| formula | magnetic order, measured |
|---|---|
| Ho (P63/mmc, hcp, helical antiferromagnet at intermediate temperatures) | ferromagnetic |
| LaMnO3.12 (perovskite, oxygen-rich) | ferromagnetic |
| UNi2Al3 (polycrystal) | antiferromagnetic |
| Fe0.943O (wustite) | antiferromagnetic |
| MnCO3 (R-3c, calcite) | antiferromagnetic |
| K2Co3(VO4)2CO3 (P63/m, canted) | antiferromagnetic |
| NiMn (P4/mmm, L1_0, collinear) | antiferromagnetic |
| Fe1.45Ti0.55O3 (ceramic, ilmenite-hematite solid solution, nominal composition) | ferrimagnetic |
| Fe2O3 (α, rhombohedral) | antiferromagnetic |
| EuS0.9985Cl0.0015 (Fm-3m, rock-salt) | ferromagnetic |
| YbFe2 (Fd-3m, C15 Laves) | ferrimagnetic |
| MnAlGe (tetragonal) | ferromagnetic |